Measured properties

UO2 (ceramic, bulk density of test ceramic, depleted uranium) | lab-measured | density 10900 kg/m³
Zr (hcp) | lab-measured | density 6510 kg/m³